Values from experiment

- InAs (F-43m, zincblende, band edge, light holes): hole mass (measured) 0.025 m_e
- GaAs (F-43m, zinc blende): hole mass (measured) 0.5 m_e
- InAs (light holes, 300 K): hole mass (measured) 0.026 m_e
- InSb (5.1e+19 carriers per cm³, optical effective mass, p-type): hole mass (measured) 0.23 m_e
- Si (conductivity, 300 K): hole mass (measured) 0.38 m_e
- PbSe (L valleys, band curvature mass, longitudinal, 298 K): hole mass (measured) 0.095 m_e
- GaSb (F-43m, zinc blende, heavy holes): hole mass (measured) 0.36 m_e
- In0.53Ga0.47As (heavy holes): hole mass (measured) 0.45 m_e
- GaSb (density-of-states): hole mass (measured) 0.4 m_e
- Si (heavy holes, 298 K): hole mass (measured) 0.5 m_e
- Si (average effective mass): hole mass (measured) 0.39 m_e
- Si (single effective value): hole mass (measured) 0.55 m_e
- HgTe (Γ6 band, 4.4 K): hole mass (measured) 0.028 m_e
- InP (heavy holes): hole mass (measured) 0.64 m_e
- PbS (longitudinal, 0 K): hole mass (measured) 0.105 m_e
- InSb (F-43m, zincblende, light holes, 300 K): hole mass (measured) 0.015 m_e